When DyBa2Cu4O8 (from specific heat at 100 K, calorimetric, 100 K) is measured, the Debye temperature is 445 K.
Researchers measured BN (hexagonal, approximate, calorimetric) and found that its Debye temperature is 600 K.
When MgAl2O4 (derived from measured elastic moduli at T, elastic, 1000 K) is measured, the Debye temperature is 830 K.
When AgGaS2 (tetragonal) is measured, the Debye temperature is 255 K.
Researchers measured CaO (elastic, 900 K) and found that its Debye temperature is 637 K.
When TlBr (elastic) is measured, the Debye temperature is 114 K.
Researchers measured MgSiO3 (enstatite, from room-temperature mean sound velocity, elastic) and found that its Debye temperature is 731 K.
When Tc is measured, the Debye temperature is 411 K.
When Ne (solid, Debye fit to heat capacity where Cv is about half the Dulong-Petit value, calorimetric) is measured, the Debye temperature is 63 K.
When Al (referred to 0 K) is measured, the Debye temperature is 428 K.
When Lu (P63/mmc, hcp) is measured, the Debye temperature is 185 K.
When Mo (from data near half the Debye temperature, calorimetric) is measured, the Debye temperature is 375 K.
Researchers measured Sn (mostly from low-temperature calorimetry) and found that its Debye temperature is 200 K.
Researchers measured Au (Fm-3m, fcc, 298 K) and found that its Debye temperature is 170 K.
When AgI (β) is measured, the Debye temperature is 116 K.
Researchers measured Sb (R-3m, rhombohedral, 10 K) and found that its Debye temperature is 168 K.
Researchers measured Y (hex, low-temperature value) and found that its Debye temperature is 256 K.
Researchers measured TaC0.47 (C6, computed per mole of metal atoms only, calorimetric) and found that its Debye temperature is 378 K.
Researchers measured Mn (bcc) and found that its Debye temperature is 450 K.
When W (low-temperature limit (0 K), calorimetric) is measured, the Debye temperature is 379 K.
When Ag (from specific heat at half the Dulong-Petit value, calorimetric) is measured, the Debye temperature is 215 K.
Researchers measured Mg (hexagonal) and found that its Debye temperature is 405 K.
When SnTe (Fm-3m, NaCl structure, from room-temperature elastic constants, elastic) is measured, the Debye temperature is 170.5 K.
Researchers measured KAl(SeO4)2(H2O)12 (counted per ion, not per atom, elastic) and found that its Debye temperature is 130 K.
When Nb (limit T to 0 K, calorimetric) is measured, the Debye temperature is 276 K.
Researchers measured CaF2 (low-temperature limit, calorimetric) and found that its Debye temperature is 510 K.
When W (low-temperature limit, calorimetric, 0 K) is measured, the Debye temperature is 400 K.
When BaPt4Ge12 is measured, the Debye temperature is 247 K.
Researchers measured PbTe and found that its Debye temperature is 125 K.
When Ag (from elastic constants at 0 K, elastic) is measured, the Debye temperature is 239 K.
When Pb (limit T to 0 K, elastic) is measured, the Debye temperature is 105 K.
Researchers measured Ca3Ga2Ge3O12 (Ia-3d, garnet, from measured elastic constants, elastic) and found that its Debye temperature is 565 K.